Values from experiment

compound, source, cohesive energy [kcal/mol]
W (heat of vaporisation of the crystal), experimental, 203